Task: give the experimental result for Al (>99.5% pure).
Answer: Young's modulus 69 GPa

Q: What Young's modulus has been measured for Ag (Fm-3m, fcc)?
A: 82.7 GPa.

Q: What Young's modulus has been measured for Ti4AlN3 (413 MAX phase)?
A: 310 GPa.

Q: What Young's modulus has been measured for C (Fd-3m, diamond, along [011])?
A: 1165 GPa.

Task: give the experimental result for ZrNiSn (polycrystal, half-Heusler).
Answer: Young's modulus 241.1 GPa

Task: give the experimental result for NaAlSiO4 (nepheline, natural mineral, Southeast Tuva).
Answer: Young's modulus 70.1 GPa

Task: give the experimental result for Be (polycrystal, grade I-701-H).
Answer: Young's modulus 315.4 GPa

Task: give the experimental result for Al2O3 (ceramic, 99.5% purity, 3.9 g/cm3, grain size 6 um).
Answer: Young's modulus 370 GPa

Q: What Young's modulus has been measured for Re (298 K)?
A: 490.33 GPa.

Q: What Young's modulus has been measured for Al (291 K)?
A: 74 GPa.

Task: give the experimental result for AlN (representative bulk value).
Answer: Young's modulus 330 GPa

Q: What Young's modulus has been measured for Mn46.6Cu53.4 (polycrystal, 293 K)?
A: 112 GPa.